Laboratory data

composition, source, unit cell
"Mn2B (I4/mcm, CuAl2 type)", lab-measured, "a = 5.148 Å, c = 4.208 Å"
"BaCrFe11O19 (P63/mmc, ceramic, M-type hexagonal)", lab-measured, "a = 5.847 Å, c = 22.964 Å"